Measured properties

Al2O3 (sapphire (alpha)) was studied experimentally, and its band gap equals 9.5 eV.
As measured, GaAs (approximate) is found to have a band gap of 1.5 eV.
InP (iron-doped, 77 K) was studied experimentally, and its band gap equals 1.45 eV.
As measured, CdS (298 K) is found to have a band gap of 2.5 eV.